Reported measurements

Experiment gives Ca (348 K) a Poisson's ratio of 0.305.
Experiments find that Pd (cubic, 298 K) has a Poisson's ratio of 0.3893.
Experiment gives Cu (fcc) a Poisson's ratio of 0.326.
Experiment gives Si (film, polysilicon MEMS layer, 3.5 um thick) a Poisson's ratio of 0.22.
Experiments find that LaB6 (from elastic constants, c12/(c11+c12), along [100], 200 K) has a Poisson's ratio of 0.036.
Experiment gives Ir (Fm-3m, fcc) a Poisson's ratio of 0.28.
Experiments find that Nb (quasi-isotropic, 298 K) has a Poisson's ratio of 0.3951.
Experiments find that AlN (ceramic, hexagonal) has a Poisson's ratio of 0.25.
Experiment gives Fe (polycrystal, 293 K) a Poisson's ratio of 0.29.
Experiment gives U (polycrystal, α, extruded, 298 K) a Poisson's ratio of 0.21.
Experiments find that InAs (along [100]) has a Poisson's ratio of 0.35.
Experiment gives Al2O3 (R-3c, ceramic, corundum, 99.9% pure, 15-45 um grains) a Poisson's ratio of 0.22.